Values from experiment

In the laboratory, Mn0.9Pt1.1 shows a Néel temperature of 903 K.
According to lab measurements, Fe2O3 (R-3c, hematite (α), weakly ferromagnetic (canted) to paramagnetic transition) has a Néel temperature of 956 K.
According to lab measurements, Rb2FeF4 has a Néel temperature of 56.3 K.
According to lab measurements, NaMnGe2O6 (pyroxene) has a Néel temperature of 7 K.
In the laboratory, Y2Ru2O7 (Fd-3m, pyrochlore) shows a Néel temperature of 77 K.
According to lab measurements, EuSe (Fm-3m, rock salt, zero field, from magnetic phase diagram) has a Néel temperature of 4.6 K.
According to lab measurements, K2NiF4 has a Néel temperature of 97 K.
According to lab measurements, HoMnO3 (orthorhombic, Ho moment ordering, not Mn; metamagnetic) has a Néel temperature of 9 K.
In the laboratory, Er (polycrystal, hcp, coarse-grained, onset of longitudinal sinusoidal magnetic structure) shows a Néel temperature of 85 K.
According to lab measurements, CePt5 (P6/mmm, CaCu5 type) has a Néel temperature of 1.03 K.
According to lab measurements, NpC0.93 (Fm-3m, powder, NaCl type, possibly too high; susceptibility suggests lower) has a Néel temperature of 310 K.
According to lab measurements, MnBr2 (P-3m1, trigonal) has a Néel temperature of 2.16 K.